In (tetragonal, from elastic constants, along [110]) by measurement -> longitudinal speed of sound 2740 m/s
W (polycrystal, drawn) by measurement -> longitudinal speed of sound 5410 m/s